Reported measurements

## Fe (400 K)
Experimental results
thermal conductivity: 69.6 W/(m K)